Experimental results

formula	standard entropy (measured) [J/(mol K)]
HgO (298 K)	71.335
WCl4 (298 K)	198
K (298 K)	64.72
Cr23C6 (S298 - S0, without zero-point entropy, 298 K)	610
Sm2O3 (cubic C-type, 298.15 K)	144.8
Sm2O3 (298 K)	152.82
HfC (298 K)	40.1
Eu (cubic, 298 K)	80.79
FeCl3 (298 K)	142
BeI2 (298 K)	120
Mg2Pb (298 K)	119.3
HgSO4 (298.15 K)	140.16
CaSe (298 K)	67
ZnBr2 (298 K)	137.2
KI (298 K)	104.35
VO (298 K)	39